MnSiO3 (amorphous, glass, 291 K) by measurement -> formation enthalpy -292.8 kcal/mol
La2(SO4)3 (recommended value, 298 K) by measurement -> formation enthalpy -942 kcal/mol
Cs2SO4 (β, 298 K) by measurement -> formation enthalpy -339.38 kcal/mol
RbCl (Fm-3m, NaCl type, 298 K) by measurement -> formation enthalpy -105.1 kcal/mol
H2MoO4 (white, 298 K) by measurement -> formation enthalpy -256.9 kcal/mol
TaCl5 (298 K) by measurement -> formation enthalpy -205.05 kcal/mol
Al4C3 (critically assessed value, 298 K) by measurement -> formation enthalpy -49.5 kcal/mol
NaO2 (298 K) by measurement -> formation enthalpy -61.9 kcal/mol